Values from experiment

As measured, CdTe (deep hole trap Cs2 specific to Cs doping, not the shallow acceptor; emission activation energy, p-type, for Cs) is found to have a defect level above the valence band of 0.65 eV.
FeSi2 (ceramic, low-temperature semiconducting phase, acceptor, Fe0.95Mn0.05Si2, low purity, for Mn, 200 to 500 K) was studied experimentally, and its defect level above the valence band equals 0.123 eV.